[measured] Hf6Ta2O17 (ceramic, 298 K): hardness = 18 GPa
[measured] TiN (Fm-3m, NaCl type, indentation): hardness = 20 GPa